## Sc3AlC (Pm-3m, perovskite)
Experimental results
unit cell: a = 4.48 Å

## Li1.25Al0.25Mn1.5O4 (spinel)
Experimental results
unit cell: a = 8.15 Å

## Th0.2Ta0.8W0.2O3 (Pm-3m, cubic, Ta-rich phase boundary composition)
Experimental results
unit cell: a = 3.887 Å

## Ca1.4Na0.6P0.6Si0.4O4 (P63/mmc, α)
Experimental results
unit cell: a = 5.394 Å, c = 7.128 Å

## BaMoO4 (tetragonal)
Experimental results
unit cell: a = 5.58 Å, c = 12.82 Å

## Ga2Se3
Experimental results
unit cell: a = 5.41 Å

## K3Cs6Sb(GaSb3) (hexagonal)
Experimental results
unit cell: a = 10.972 Å, c = 11.501 Å

## Y2CaBe2Si2O10 (minasgeraisite-(Y))
Experimental results
unit cell: a = 9.833 Å, b = 7.562 Å, c = 4.702 Å

## MgGa2O4 (Fd-3m, spinel)
Experimental results
unit cell: a = 8.279 Å

## ZrSi2 (orthorhombic)
Experimental results
unit cell: a = 3.698 Å

## RbI3 (300 K)
Experimental results
unit cell: a = 10.908 Å, b = 6.655 Å, c = 9.711 Å

## GeB90 (R-3m, solid solution of Ge in β-rhombohedral boron, approximate composition, 300 K)
Experimental results
unit cell: a = 10.959 Å, c = 23.862 Å

## MgCO3(H2O)3 (orthorhombic)
Experimental results
unit cell: a = 7.68 Å, c = 5.39 Å

## Ru0.850Os0.093Ir0.033Cu0.024As1.928S0.015Sb0.001 (anduoite, natural mineral, microprobe composition)
Experimental results
unit cell: a = 5.41 Å, b = 6.206 Å, c = 3.01 Å

## NiTe (P63/mmc, NiAs type (B8))
Experimental results
unit cell: a = 3.96 Å, c = 5.37 Å

## Ni2GeO4 (Fd-3m, spinel)
Experimental results
unit cell: a = 8.22 Å

## Mn2.77Ga (I4/mmm, film, D0_22, on SrTiO3 (001))
Experimental results
unit cell: a = 3.91 Å, c = 7.12 Å

## BiTeBr
Experimental results
unit cell: a = 4.23 Å, c = 6.47 Å

## Ni (Im-3m, film, bcc, epitaxial on GaAs(001), grown at 170 K, for GaAs(001))
Experimental results
unit cell: a = 2.82 Å

## YbCo5.6Ga6.4 (I4/mmm, ThMn12 type)
Experimental results
unit cell: a = 8.411 Å, c = 5.07 Å

## MgSO4(H2O)7 (epsomite, orthorhombic)
Experimental results
unit cell: a = 11.86 Å, b = 11.99 Å, c = 6.858 Å

## Ca4La6(SiO4)6(OH)2 (apatite, fired in air, OH content disputed)
Experimental results
unit cell: a = 9.63 Å, c = 7.124 Å

## V4O9 (orthorhombic, Z = 4 cell, 298 K)
Experimental results
unit cell: a = 17.926 Å, b = 3.631 Å, c = 9.396 Å

## PuMn2 (Fd-3m, Cu2Mg type)
Experimental results
unit cell: a = 7.29 Å

## CeTe3 (NdTe3 type)
Experimental results
unit cell: c = 4.38 Å

## Nd1.1Fe4B4 (Fe-B sublattice subcell of composite structure, 298 K)
Experimental results
unit cell: c = 3.894 Å

## TaZn2 (P63/mmc, MgNi2 type (C36))
Experimental results
unit cell: a = 5.04 Å, c = 16.21 Å

## ZnPS3 (monoclinic)
Experimental results
unit cell: b = 10.342 Å

## Au9In4 (P-43m, powder, high-temperature form, Cu9Al4 type)
Experimental results
unit cell: a = 9.843 Å

## AgCNO (fulminate I, orthorhombic, 298 K)
Experimental results
unit cell: a = 3.86 Å, b = 10.72 Å, c = 5.86 Å

## AlPO4 (orthorhombic (pseudotetragonal))
Experimental results
unit cell: a = 7.09 Å

## Ni2MnGa (Fm-3m, L2_1 Heusler, approximate, above martensitic transformation temperature)
Experimental results
unit cell: a = 5.82 Å